According to lab measurements, Pt (14.9 at.% Ni, for Ni, 1320 to 1670 K) has a diffusion prefactor D0 of 0.00078 cm²/s.

According to lab measurements, Sn (tetragonal, for Sn, in the basal plane, 455 to 500 K) has a diffusion prefactor D0 of 21 cm²/s.

In the laboratory, Ti (β, for H, 1173 to 1293 K) shows a diffusion prefactor D0 of 0.00375 cm²/s.

According to lab measurements, Cu0.95Zn0.05 (polycrystal, chemical interdiffusion coefficient, for Zn, 1105 to 1223 K) has a diffusion prefactor D0 of 0.375 cm²/s.

According to lab measurements, Co0.8Mn0.2 (interdiffusion, for Co-Mn, 1133 to 1423 K) has a diffusion prefactor D0 of 0.7 cm²/s.

In the laboratory, SiO2 (β-quartz, for Na, along c) shows a diffusion prefactor D0 of 0.007 cm²/s.

In the laboratory, Fe0.99998Pb0.00002 (for Fe, 1023 to 1163 K) shows a diffusion prefactor D0 of 2.45 cm²/s.

In the laboratory, Mo2C (for C, 1453 to 2003 K) shows a diffusion prefactor D0 of 300 cm²/s.

According to lab measurements, W (for W) has a diffusion prefactor D0 of 0.08 cm²/s.

In the laboratory, TiO2 (P42/mnm, rutile, for O, along c) shows a diffusion prefactor D0 of 0.017 cm²/s.

According to lab measurements, Ge (intrinsic diffusion, for As) has a diffusion prefactor D0 of 32 cm²/s.

According to lab measurements, ZnSe (for Cu, 473 to 843 K) has a diffusion prefactor D0 of 1.7e-05 cm²/s.

According to lab measurements, Zn (dilute, for Au, along c, 588 to 688 K) has a diffusion prefactor D0 of 0.97 cm²/s.

According to lab measurements, Ni (for D, 576 to 967 K) has a diffusion prefactor D0 of 0.00456 cm²/s.

In the laboratory, InSb (for Cu, 500 to 760 K) shows a diffusion prefactor D0 of 3.5e-05 cm²/s.

According to lab measurements, Ni (for H) has a diffusion prefactor D0 of 0.002 cm²/s.

In the laboratory, Ge (below 750 C, for Cu) shows a diffusion prefactor D0 of 0.04 cm²/s.

According to lab measurements, Al (bulk diffusion, approximate, for Al) has a diffusion prefactor D0 of 1.7 cm²/s.

According to lab measurements, Fe0.94Zn0.06 (α, chemical diffusion, paramagnetic region, for Zn, 1072 to 1169 K) has a diffusion prefactor D0 of 11 cm²/s.

In the laboratory, Ta (dilute limit, for D) shows a diffusion prefactor D0 of 0.00038 cm²/s.

According to lab measurements, Cu (polycrystal, for Zn, 1163 to 1273 K) has a diffusion prefactor D0 of 0.73 cm²/s.

In the laboratory, Mo0.16U0.84 (γ, chemical interdiffusion, for Mo) shows a diffusion prefactor D0 of 0.096 cm²/s.

In the laboratory, Pu (for Al, 623 to 790 K) shows a diffusion prefactor D0 of 0.000225 cm²/s.

According to lab measurements, C (pyrocarbon, columnar pyrocarbon, for C, along a, 2667 to 3175 K) has a diffusion prefactor D0 of 0.91 cm²/s.